molybdenum nickel boride (Mo2NiB2)
Gap: 0 eV

YRu2B2C
Gap: 0 eV